Reported measurements

formula	bond length (experimental) [Å]
Ag8Al6Si6O24Br2 (sodalite, for Ag-Br)	2.671
GaAs (F-43m, zincblende, for Ga-As, 298 K)	2.44